Measured properties

K (from single-crystal elastic constants) by measurement -> bulk modulus 3.6 GPa
Al2O3 (ceramic, commercial AD-99 alumina, specific gravity 3.83, not fully dense) by measurement -> bulk modulus 200 GPa
Fe0.8Mg1.2SiO4 (Fd-3m, powder, spinel (ringwoodite)) by measurement -> bulk modulus 183 GPa
PbTe (Fm-3m, altaite, 298 K) by measurement -> bulk modulus 38 GPa
URu2Si2 (fct, adiabatic, approximate) by measurement -> bulk modulus 137 GPa
Au by measurement -> bulk modulus 175 GPa
Ti2O3 (R-3c, α-Al2O3 type, isothermal, Hill average of single-crystal constants, 300 K) by measurement -> bulk modulus 206 GPa
MnO (AF rB1 (rhombohedrally distorted B1)) by measurement -> bulk modulus 151 GPa